In the laboratory, CdS (film, from solar cell spectral response edge) shows a band gap of 2.4 eV.